Reported measurements

[experimental] ZnO (film, SILAR film annealed in vacuum, UV absorption): optical gap = 3.3 eV
[experimental] Sb2S3 (film, n-type polycrystalline film, extrapolated photoaction spectrum, photocurrent spectroscopy): optical gap = 1.6 eV